Reported measurements

[experimental] Si (p-type, silicide photodiode detector, with PtSi): Schottky barrier for holes = 0.27 eV
[experimental] Si (p-type Si, with MoSi2): Schottky barrier for holes = 0.55 eV